Values from experiment

| formula | hole mobility [cm²/(V s)], experimental |
|---|---|
| Si (pure, p below 1e14 cm-3, 8000 ohm-cm, 300 K) | 398 |
| Si (undoped, 298 K) | 495 |
| In0.09Ga0.91N (film, Mg-doped, p-type, annealed, Hall, 300 K) | 10 |
| HgI2 (α, tetragonal) | 4 |
| GaAs0.23Sb0.77 (polycrystal, 1e+17 carriers per cm³, melt grown, 300 K) | 200 |
| CoO (activated, 0.089 eV, drift, 1470 K) | 0.31 |
| C (Fd-3m, diamond) | 1700 |
| Ge (1e+17 carriers per cm³, doping 1e17 cm-3, read from mobility-doping curves) | 820 |
| ZnTe | 110 |
| GaAs (intrinsic, nominal value, 298 K) | 480 |
| SiC (P63mc, 4H, maximum, 300 K) | 120 |
| GaSb (300 K) | 1624 |